Laboratory data

By experiment, one obtains for FeOOH (δ (ferroxyhite), second of two sublattices, for Fe, 4.2 K) a hyperfine field of 51 T.